{"formula": "Al (413.2 K)", "source": "measured", "density [g/cm³]": 2.6744}
{"formula": "Na2B4O7 (amorphous)", "source": "measured", "density [g/cm³]": 2.4}
{"formula": "NaNO2 (body-centered orthorhombic)", "source": "measured", "density [g/cm³]": 2.168}
{"formula": "PbFe3(OH)6(SO4)(AsO4) (beudantite)", "source": "measured", "density [g/cm³]": 4.3}